Laboratory data

C60 (Fm-3, fcc fullerene, 300 K) by measurement -> unit cell a = 14.152 Å
C14.8PdCl2 (stage 3 graphite intercalation compound, c-axis identity period (layer repeat)) by measurement -> unit cell c = 16.7 Å
LiMgBN2 (tetragonal) by measurement -> unit cell a = 3.798 Å, c = 8.916 Å
Mo2C (α, oP12) by measurement -> unit cell a = 4.724 Å, b = 6.004 Å, c = 5.199 Å
LaMnO3 (orthorhombic perovskite) by measurement -> unit cell a = 5.536 Å, b = 5.747 Å, c = 7.693 Å
CuBr (cF8) by measurement -> unit cell a = 5.7 Å
Mg5Ho6Si5O24 (Ia-3d) by measurement -> unit cell a = 12.12 Å
Ca0.5La1.5Mn2O5 (brownmillerite) by measurement -> unit cell a = 5.49 Å, b = 16.14 Å, c = 5.648 Å
K3Ir(NO2)6 (cubic) by measurement -> unit cell a = 10.58 Å
Ag2S (argentite, cubic C3 type) by measurement -> unit cell a = 4.91 Å
Ca3V8O22(H2O)15 (sherwoodite) by measurement -> unit cell a = 27.8 Å, c = 13.8 Å
RbBi3S5 (Pmnn setting) by measurement -> unit cell a = 4.16 Å, b = 12.9 Å, c = 18.47 Å